Experimental results

| composition | magnetic order, measured |
|---|---|
| Cr2As | antiferromagnetic |
| FeRh (nearly equiatomic; first-order transition to ferromagnetic) | antiferromagnetic |
| La0.3Ca0.7MnO3 | antiferromagnetic |
| SmCu2Si2 (I4/mmm, ThCr2Si2 type) | antiferromagnetic |
| Pt2MnGa (L21) | antiferromagnetic |
| FeBe2 (P63/mmc, hexagonal MgZn2 type) | ferromagnetic |
| GdCo5 (collinear, Gd and Co spins antiparallel) | ferrimagnetic |
| NdVO3 (orthorhombic, canted) | antiferromagnetic |
| Ni0.65Rh0.35 (approximate composition, about 35 at.% Rh) | ferromagnetic |
| Rb2CrCl4 (I4/mmm, K2NiF4 type, moments in (001) plane) | ferromagnetic |
| ErRh4B4 (reentrant superconductor, ferromagnetic below lower critical temperature) | ferromagnetic |
| KCrF3 (perovskite, A type) | antiferromagnetic |